Q: What unit cell has been measured for Zn2Sn0.1Ti0.9O4 (Fd-3m, spinel)?
A: a = 8.487 Å.

Q: What unit cell has been measured for RbIO4 (I41/a, scheelite type)?
A: a = 5.92 Å, c = 13.05 Å.

Task: give the experimental result for Si38Te16 (R3c, rhombohedral type-I clathrate, hexagonal axes, synthesised at 5 GPa, 1200 C).
Answer: unit cell a = 14.79 Å, c = 18.11 Å

Task: give the experimental result for LaCrO3 (rhombohedral, hexagonal axes, 550 to 1300 K).
Answer: unit cell a = 5.51 Å, c = 13.34 Å